Measured properties

When Ag2S (P21/c, acanthite, specific gravity) is measured, the density is 7.3 g/cm³.
Researchers measured H2O (ice, 269 K) and found that its density is 0.92 g/cm³.
Researchers measured CsBa2I5 (4% Eu-doped) and found that its density is 4.77 g/cm³.
Researchers measured FeO(OH) (Pnma, goethite, natural mineral, given as specific gravity) and found that its density is 4.28 g/cm³.
Researchers measured KClO4 (Pnma, orthorhombic) and found that its density is 2.52 g/cm³.
When AlNH4(SO4)2(H2O)12 (298 K) is measured, the density is 1.65 g/cm³.
Researchers measured CsCl (Pm-3m, CsCl type) and found that its density is 3.988 g/cm³.
Researchers measured Ca4.306Mn1.130Fe0.559Al0.024Si5.985O18 (bustamite) and found that its density is 3.133 g/cm³.
Researchers measured Fe (ingot iron, typical value, 298 K) and found that its density is 7.86 g/cm³.
When NbB2 (hexagonal) is measured, the density is 6.98 g/cm³.
When FeAl(PO4)(OH)2(H2O) (Aea2, childrenite, measured specific gravity) is measured, the density is 3.25 g/cm³.
Researchers measured KF (specific gravity) and found that its density is 2.5 g/cm³.
When Li3PO4(H2O)12 (given as specific gravity) is measured, the density is 1.645 g/cm³.
Researchers measured TaC (Fm-3m, NaCl type, X-ray density) and found that its density is 14.5 g/cm³.
When Np (given as specific gravity, 293 K) is measured, the density is 20.25 g/cm³.
Researchers measured Tm (288 to 298 K) and found that its density is 9.35 g/cm³.
When Cd(NO3)2(H2O)4 (given as specific gravity) is measured, the density is 2.455 g/cm³.
Researchers measured Ta (Im-3m, polycrystal, bcc, rod) and found that its density is 16.64 g/cm³.
When TaC (fcc) is measured, the density is 14.48 g/cm³.
Researchers measured Cu3TbTe3 (P-3, trigonal, directly measured, not X-ray) and found that its density is 7.083 g/cm³.
Researchers measured MgCO3 (magnesite, specific gravity) and found that its density is 3 g/cm³.
Researchers measured Sb (trigonal, 295 K) and found that its density is 6.7 g/cm³.
When Cd(NH2)2 (amorphous) is measured, the density is 3.05 g/cm³.
When Bi2Se3 (589 K) is measured, the density is 7.404 g/cm³.